Laboratory data

- Ni (magnetically saturated): bulk modulus (measured) 190 GPa
- CaCO3 (R-3c, calcite, adiabatic, isotropic average, 298 K): bulk modulus (measured) 73 GPa
- C (graphite, 298 K): bulk modulus (measured) 31 GPa
- InN (P63mc, wurtzite): bulk modulus (measured) 144 GPa
- Ag (298 K): bulk modulus (measured) 100 GPa
- Co (P63/mmc, polycrystal, hcp): bulk modulus (measured) 190 GPa
- In2O3 (cubic): bulk modulus (measured) 194 GPa
- Cu50Zr50 (amorphous, metallic glass): bulk modulus (measured) 101 GPa
- Ag (from single-crystal elastic constants, 650 K): bulk modulus (measured) 95 GPa
- Al70.4Pd21.2Mn8.4 (icosahedral quasicrystal): bulk modulus (measured) 110 GPa
- Bi2Sr2CaCu2O8 (85 K superconductor): bulk modulus (measured) 59 GPa
- PbTe: bulk modulus (measured) 40 GPa
- NaF: bulk modulus (measured) 48 GPa
- SiO2 (P42/mnm, stishovite, isothermal): bulk modulus (measured) 314 GPa
- Th: bulk modulus (measured) 54 GPa
- Ag0.9267Mg0.0733 (from (C11+2C12)/3): bulk modulus (measured) 99 GPa
- Mg2SiO4 (polycrystal, orthorhombic, isotropic average from single-crystal data, 293 K): bulk modulus (measured) 128 GPa
- Li (Im-3m, bcc, adiabatic, 78 K): bulk modulus (measured) 13 GPa
- Fe (α, 293 K): bulk modulus (measured) 169 GPa
- LiBr (adiabatic, 298 K): bulk modulus (measured) 26 GPa
- KBr (Fm-3m, rock-salt): bulk modulus (measured) 17 GPa
- LiBr (isothermal, 298 K): bulk modulus (measured) 24 GPa
- WS2: bulk modulus (measured) 61 GPa
- Mg3Al2Si3O12 (Ia-3d, pyrope garnet, isothermal, with K0'=4.5, 298 K): bulk modulus (measured) 175 GPa